Experimental results

composition & method & activation energy of diffusion [eV] \\
\hline
LiNbO3 (approximate, for Ti) & experiment & 2.2 \\